Reported measurements

Er (limiting value at 0 K; ultrasonic or calorimetric, not stated which) by measurement -> Debye temperature 192 K
InAs (F-43m, zincblende, calorimetric, 0 K) by measurement -> Debye temperature 250.9 K
K (limit as T approaches 0 K) by measurement -> Debye temperature 91 K
Eu0.1Co4Sb12 (skutterudite, nominal composition, measured void occupancy 7.9%, calorimetric) by measurement -> Debye temperature 291 K
Ti0.65Nb0.35 (read from smoothed curve through measured data, calorimetric) by measurement -> Debye temperature 222 K
LiCl (low-temperature T^3 limit, calorimetric) by measurement -> Debye temperature 422 K
Fe (calculated from compressibility, Poisson's ratio and density, elastic) by measurement -> Debye temperature 467 K
PbTe (rock salt, 300 K) by measurement -> Debye temperature 130 K
Mn (limit T to 0 K, calorimetric) by measurement -> Debye temperature 409 K
La0.815Sr0.185MnO3 (calorimetric) by measurement -> Debye temperature 402 K
CuZn (Pm-3m, β' (CsCl type), from Mössbauer recoilless fraction, about 49 at.% Zn) by measurement -> Debye temperature 249 K
CuBr (300 K) by measurement -> Debye temperature 207 K
Gd (α, calorimetric, 0 K) by measurement -> Debye temperature 169 K
Ar (fcc, 45 K) by measurement -> Debye temperature 90 K
KI (low-temperature T^3 limit, calorimetric) by measurement -> Debye temperature 131 K
Cu (from low-temperature heat capacity, calorimetric) by measurement -> Debye temperature 345 K